Reported measurements

ZnTe ((110) face, crystalline ZnTe on GaSb(110), with GaSb, GaSb's edge is higher) | measured | size of the valence band offset 0.34 eV
GaN (from Fe impurity level alignment, with AlN) | measured | size of the valence band offset 0.5 eV
CdS (in CIGS solar cell stack, with ZnO, CdS's edge is higher) | measured | size of the valence band offset 1.1 eV
GaAs (film, (100) face, strained GaAs on InAs substrate, type II, with InAs, GaAs's edge is higher) | measured | size of the valence band offset 0.16 eV
InAs (from measured broken-gap overlap plus InAs gap, with GaSb, GaSb's edge is higher, 300 K) | measured | size of the valence band offset 0.51 eV
Ge ((110) face, Ge grown on AlAs, with AlAs, Ge's edge is higher) | measured | size of the valence band offset 1.04 eV
Ge (approximate, non-degenerate Ge on non-degenerate GaAs, from heterojunction electrical characteristics, with GaAs) | measured | size of the valence band offset 0.55 eV
InN (with Ga2O3) | measured | size of the valence band offset 0.55 eV